- Mn0.5Zn0.5Fe2O4 (spinel): saturation moment per atom (measured) 0.857 μB
- Fe2O3 (γ (spinel structure), 1.3 to 4.2 K): saturation moment per atom (measured) 0.472 μB
- GdMnSi (P4/nmm, PbFCl type, 77 K): saturation moment per atom (measured) 1.7 μB
- Co2NbSn (Fm-3m, L2_1): saturation moment per atom (measured) 0.13 μB
- Nd3Co3Ni10B2 (1.5 K): saturation moment per atom (measured) 0.717 μB
- CuFe2O4 (Fd-3m, spinel, depends on quenching temperature): saturation moment per atom (measured) 0.186 μB
- MgFe2O4 (Fd-3m, spinel, quenched from 850 C): saturation moment per atom (measured) 0.251 μB
- NiMn2O4 (cation distribution parameter y = 0.74, 4.2 K): saturation moment per atom (measured) 0.05 μB
- Fe (derived from observed saturation magnetisation): saturation moment per atom (measured) 2.17 μB
- GdNi2 (amorphous, film, 4.2 K): saturation moment per atom (measured) 2.9 μB
- Mn2VAl (Fm-3m, L2_1): saturation moment per atom (measured) 0.455 μB
- Mn0.01Cr0.99O2 (P42/mnm, rutile): saturation moment per atom (measured) 0.64 μB
- MnSb (P63/mmc, NiAs type): saturation moment per atom (measured) 1.75 μB
- Fe0.5Ni0.5 (disordered, 300 K): saturation moment per atom (measured) 1.56 μB
- Ba2Zn2Fe12O22 (Y-type): saturation moment per atom (measured) 0.484 μB
- Co (low temperature saturation): saturation moment per atom (measured) 1.71 μB